{"formula": "Tl2CaBa2Cu2O8 (approximate value)", "source": "measured", "superconducting temperature [K]": 110}